Laboratory data

compound	unit cell (lab-measured)
La0.95Dy0.05Mn0.9Zn0.1O3 (polycrystal, orthorhombic Pbnm)	a = 5.54 Å, b = 5.51 Å, c = 7.79 Å
SnS2	a = 3.65 Å, c = 5.88 Å
Mn0.25TaS2 (293 K)	a = 6.64 Å, c = 12.55 Å
ThZn2 (hexagonal)	a = 4.5 Å, c = 3.72 Å
Ca10(PO4)6(OH)2 (hydroxyapatite, hexagonal)	c = 6.88 Å
LaSi2 (I41/amd, ThSi2 type)	a = 4.27 Å, c = 13.72 Å
Ba7.65Ga14.51Si31.84 (Pm-3n, polycrystal, type-I clathrate, 298 K)	a = 10.54 Å
Ce(CO3)(OH) (P-62c, hydroxylbastnäsite)	a = 7.23 Å, c = 9.98 Å
Ir3Si4 (powder, Rh3Si4 type)	b = 3.7 Å
Ca2(HSeO3)2(Se2O5)	a = 14.72 Å, b = 7.06 Å, c = 11.79 Å
Pb4Cu(SO4)(OH)8 (elyite)	a = 14.25 Å, b = 5.77 Å
Ca2Fe2O5 (brownmillerite)	a = 5.42 Å, b = 14.78 Å, c = 5.59 Å